Experiment gives LiI a bulk modulus of 17 GPa.

Experiment gives SrO (Fm-3m, rocksalt) a bulk modulus of 87 GPa.

Experiment gives GaAs (from single-crystal elastic constants, 298 K) a bulk modulus of 76 GPa.

Experiments find that RbMnF3 (Pm-3m, cubic perovskite, adiabatic, from single-crystal elastic constants, 300 K) has a bulk modulus of 68 GPa.